Values from experiment

Experiment gives Gd (dilute 119Sn impurity in host; relative to room-temperature CaSnO3 source, for Sn, 5 K) an isomer shift of 1.9 mm/s.

Experiments find that Gd3Fe5O12 (Ia-3d, powder, garnet, 16(a) site, relative to alpha-Fe at room temperature, for Fe, 298 K) has an isomer shift of 0.37 mm/s.

Experiment gives SbI3 (relative to 121Sb in SnO2, for Sb, 80 K) an isomer shift of -16 mm/s.

Experiment gives Fe2O3 (R-3c, hematite, relative to α-Fe, natural sample, for Fe, 298 K) an isomer shift of 0.38 mm/s.

Experiment gives YbAl3 (against TmAl2, 170Yb, for Yb, 4.2 K) an isomer shift of 0.082 mm/s.

Experiment gives ZnS (P63mc, wurtzite, 1-5% Fe impurity, single peak, relative to metallic iron, for Fe, 300 K) an isomer shift of 0.69 mm/s.

Experiment gives ZnFeF5(H2O)2 (Fe3+ site, relative to metallic iron at RT, for Fe, 297 K) an isomer shift of 0.43 mm/s.

Experiment gives Fe2O3 (R-3c, hematite, relative to Fe metal, for Fe, 77 K) an isomer shift of 0.48 mm/s.